Measured properties

Experiment gives GeO2 (1223 to 1353 K) an activation energy of ionic conduction of 1.4 eV.

Experiments find that Hf0.88Ca0.12O1.88 (for O) has an activation energy of ionic conduction of 1.4 eV.

Experiment gives Pb0.83Y0.17SnF4.17 (polycrystal, above the inflection at 435-475 K, from σT Arrhenius plot, for F) an activation energy of ionic conduction of 0.72 eV.

Experiments find that La2Ce1.5Zr0.5O7 (protonic, wet air (pH2O 0.025 bar), at or below 500 C, oxygen content nominal, for H) has an activation energy of ionic conduction of 0.89 eV.

Experiment gives SnF2 (γ, tetragonal, above the 443 K transition, for F) an activation energy of ionic conduction of 0.76 eV.

Experiment gives LiFeSO4F (tavorite type, for Li) an activation energy of ionic conduction of 0.99 eV.

Experiment gives LiNbO3 (protonic, congruent, Fe-doped, for H) an activation energy of ionic conduction of 1.1 eV.

Experiment gives Na2GeS3 (amorphous, glass, dc conductivity, for Na) an activation energy of ionic conduction of 0.59 eV.